composition	magnetic order (lab-measured)
TbAs (Fm-3m, NaCl type, type II)	antiferromagnetic
TbNiSn (Pnma, zero field)	antiferromagnetic
Pr3Fe62B14 (Im-3m)	ferromagnetic
PtMnSb (F-43m, C1_b half-Heusler)	ferromagnetic
MnB (crystalline, not amorphous)	ferromagnetic
Sr4Fe6O13	antiferromagnetic
Fe2As	antiferromagnetic
SmFeO3 (orthorhombic distorted perovskite, Fe spins slightly canted, weak ferromagnetism)	antiferromagnetic
SrCuO2 (one-dimensional chain)	antiferromagnetic
SmNiO3 (Pnma, perovskite)	antiferromagnetic
CeInAg2	antiferromagnetic
ZrMn2Zn20 (excess Mn in crystal inferred)	ferromagnetic